## Ag (500 K)
Experimental results
thermal conductivity: 418.6 W/(m K)

## SiO2 (amorphous, glass, 298 K)
Experimental results
thermal conductivity: 1.38 W/(m K)

## C (graphite, 293 K)
Experimental results
thermal conductivity: 125 W/(m K)

## CrN
Experimental results
thermal conductivity: 8.8 W/(m K)

## MgO (773 K)
Experimental results
thermal conductivity: 13 W/(m K)

## C (graphite, pyrolytic graphite, along c, 273.2 K)
Experimental results
thermal conductivity: 6.4 W/(m K)

## Al (473 K)
Experimental results
thermal conductivity: 240 W/(m K)

## Cr (293 K)
Experimental results
thermal conductivity: 90.01 W/(m K)

## Na
Experimental results
thermal conductivity: 132.72 W/(m K)

## Yb0.35Co4Sb12 (polycrystal, skutterudite, n-type, nanostructured, ball-milled and hot-pressed, 200-500 nm grains, 298 K)
Experimental results
thermal conductivity: 2.7 W/(m K)

## CaAl2Si2O8 (anorthite, average of literature measurements, mostly 20-35 C, 298 K)
Experimental results
thermal conductivity: 2.4 W/(m K)

## Si3N4 (ceramic, engineering bearing ceramic)
Experimental results
thermal conductivity: 16.7 W/(m K)

## Sb (298 K)
Experimental results
thermal conductivity: 20.9 W/(m K)

## CdGeAs2
Experimental results
thermal conductivity: 4 W/(m K)

## Ta (291 K)
Experimental results
thermal conductivity: 55.4 W/(m K)

## SiO2 (amorphous, fused silica, 293 K)
Experimental results
thermal conductivity: 1.36 W/(m K)

## Cu (conductor-grade copper)
Experimental results
thermal conductivity: 393 W/(m K)

## Ge40Sb10Te50 (bulk)
Experimental results
thermal conductivity: 1.1 W/(m K)

## Zr (P63/mmc, α (hcp), 300 to 800 K)
Experimental results
thermal conductivity: 22 W/(m K)

## Nb
Experimental results
thermal conductivity: 59 W/(m K)

## Cu3AsS4 (orthorhombic)
Experimental results
thermal conductivity: 3.02 W/(m K)

## KGd(WO4)2 (along b, 101 K)
Experimental results
thermal conductivity: 6.8 W/(m K)

## Al2O3 (ceramic, 99.8% alumina, commercial grade, 293 K)
Experimental results
thermal conductivity: 29.3 W/(m K)

## U (293 K)
Experimental results
thermal conductivity: 27.6 W/(m K)

## Fe0.65Ni0.35 (Invar, 36 wt% Ni)
Experimental results
thermal conductivity: 10 W/(m K)

## NaCl (308 K)
Experimental results
thermal conductivity: 6.15 W/(m K)

## CrB2 (hexagonal, 293 K)
Experimental results
thermal conductivity: 22.19 W/(m K)

## Bi2Se3 (n-type, fibre, 300 K)
Experimental results
thermal conductivity: 0.84 W/(m K)

## In
Experimental results
thermal conductivity: 84 W/(m K)

## CaMgSi2O6 (diopside, 298 K)
Experimental results
thermal conductivity: 4.95 W/(m K)

## Fe (473 K)
Experimental results
thermal conductivity: 62 W/(m K)

## Be (293 K)
Experimental results
thermal conductivity: 219 W/(m K)